Reported measurements

[lab-measured] Ge: vacancy formation energy = 2.01 eV